Measured properties

HgO (293 K) | experimental | refractive index 2.5
SiO2 (amorphous, at 500 nm, fused silica, Corning 7940) | experimental | refractive index 1.5